## Cr7C3 (hexagonal)
Measured results
melting point: 1755 °C

## Fe0.95O (wustite, in equilibrium with iron, approximate composition)
Measured results
melting point: 1371 °C

## ZnS (Ag- or Cu-activated phosphor)
Measured results
melting point: 1850 °C

## Pr (bcc)
Measured results
melting point: 931 °C